Reported measurements

When HfO2 (film, nanoscale film) is measured, the density is 9.7 g/cm³.

When Cu0.706Zn0.294 (70/30 brass by weight) is measured, the density is 8.53 g/cm³.

When Al2(PO4)(SO4)(OH)(H2O)9 (sanjuanite, monoclinic, calculated from X-ray cell) is measured, the density is 1.95 g/cm³.

Researchers measured Fe0.9Ni0.1 (bcc, 298 K) and found that its density is 7.86 g/cm³.

Researchers measured KCuZnTe2 (tetragonal, calculated from X-ray cell) and found that its density is 5.172 g/cm³.

When BaMgSi (P4/nmm, anti-PbFCl type, directly measured density) is measured, the density is 3.81 g/cm³.

Researchers measured (ZrO2)0.838(Yb2O3)0.162 and found that its density is 7.0386 g/cm³.

When (K2S2O3)3(H2O)5 is measured, the density is 2.23 g/cm³.